Experimental results

## Ag (theoretical density)
Experimental results
density: 10.5 g/cm³